formula, source, extinction coefficient
"Cr5Si3 (film, at 619.9 nm, polycrystalline film)", measured, 2.142
"InP (at 399.9 nm, 740 K)", measured, 1.9204
"WSi2 (I4/mmm, at 400 nm, C11b, along c)", measured, 3.714
"Ga (at 633 nm, labelled ordinary ray)", measured, 4.85
"SiC (at 190 nm, 298 K)", measured, 1.42
"Ag6In4.4Sb61Te28.6 (film, at 405 nm, crystalline phase, 298 K)", measured, 3
Au (at 800 nm), measured, 4.654
"ZnS (at 60 nm, cubic)", measured, 0.26
"Cu (at 1060 nm, 298 K)", measured, 6.93
"Cd (at 488 nm, along c)", measured, 2.88
"Au (film, at 560 nm, approximate)", measured, 2.88
"LiNbO3 (at 100000 nm, along c)", measured, 0.35
Ta (at 632.8 nm), measured, 2.57
Ni (at 12398 nm), measured, 45.82
"Sn (film, at 730 nm, white tin, 293 K)", measured, 6.29
CsK2Sb (at 1064 nm), measured, 0.123
"Pd2Si (at 193.7 nm, hexagonal, along c)", measured, 1.235
"Cu (film, at 190 nm)", measured, 1.36
TiN0.4C0.6 (at 600 nm), measured, 2
"Pd2Si (at 399.9 nm, hexagonal, in the basal plane)", measured, 2.509
Ag (at 633 nm), measured, 3.84
Si (at 700 nm), measured, 0.01062
"SiO2 (amorphous, film, at 350 nm)", measured, 0.00077
CdTe (at 248 nm), measured, 2.06
"VSi2 (P6222, at 12398 nm, C40, along c)", measured, 17.203
"Pd (film, at 2500 nm, indicative, varies with preparation)", measured, 11.461
"Bi (at 668 nm, bulk metal)", measured, 3.09
"ZnTe (film, at 700 nm, evaporated layer)", measured, 0.19
"TiO2 (film, at 500 nm)", measured, 0.00075
Mo (at 632.8 nm), measured, 3.86
"Pb (film, at 700 nm, 293 K)", measured, 3.67
"SiO (amorphous, at 488 nm, 298 K)", measured, 0.05